Reported measurements

compound	Néel temperature (measured) [K]
CeInCu2	1.1
DyCoO3 (Pnma)	3.6
PrCu2Si2	20.8
V3Se4	16
SrCrO3 (P4/mmm, tetragonal perovskite, approximate; minority tetragonal phase)	40
LaFeO3 (Pnma, orthorhombic, G-type)	750
Mn3Pt	475
HoFeO3 (Ho ordering, for Ho)	4.5
NpCr2Si2 (I4/mmm, ThCr2Si2 type)	73
PbMn0.5Nb0.5O3 (perovskite, onset of antiferromagnetism with weak ferromagnetism)	11
(Mn0.80Ga0.20)2O3 (cubic, upper magnetic transition TN1)	24
Fe3F8(H2O)2 (lower transition, ordering of Fe2+ sublattice)	35